Laboratory data

composition & method & Vickers hardness [kgf/mm²] \\
\hline
ZrC (fcc, microhardness, 50 g load) & experiment & 2700 \\
Cu1.78S (C2/m, roxbyite, 50 g load) & experiment & 83 \\
SiC (film, rf-sputtered hard coating) & experiment & 4000 \\
TiO2 & experiment & 1078 \\
Cr (film, evaporated at 150 nm/min, substrate 50 C) & experiment & 775 \\
B4C & experiment & 3000 \\
C (diamond, natural diamond) & experiment & 10000 \\
Re (polycrystal, sintered, swaged and annealed, 99.9% pure) & experiment & 280 \\
WC (ceramic, binderless, 99.2% dense, 200 nm grains) & experiment & 2925 \\
ZrB2 (highest reported value, mostly sintered specimens) & experiment & 2300 \\
Pd (fcc, 298 K) & experiment & 50 \\
CrN (film, hard coating on cutting tool) & experiment & 2300 \\
HfC (HV 0.05 microhardness) & experiment & 2600 \\
Cr23C6 (complex cubic) & experiment & 1650 \\
Mg (polycrystal, hot-extruded, 0.12% porosity) & experiment & 41 \\
HfSi2 (HV 0.10 (0.1 kgf load)) & experiment & 975 \\
CuBiS2 (emplectite, natural mineral, mean, parallel to elongation) & experiment & 191 \\
Mo0.9739Os0.0261 (300 K) & experiment & 250 \\
AgCuS (stromeyerite) & experiment & 41 \\
TiC (typical microhardness) & experiment & 3500 \\
Fe (α) & experiment & 75 \\
CaSb10O10S6 (C2/c, sarabauite, 20 g load) & experiment & 272 \\
Zr0.4Hf0.6O2 (CO2-laser melted and rapidly solidified) & experiment & 1660 \\
Ca5(PO4)3F (apatite) & experiment & 659 \\